| formula | melting point [K], measured |
|---|---|
| SiI4 | 394 |
| Te3Cl2 (P21/c, monoclinic) | 511 |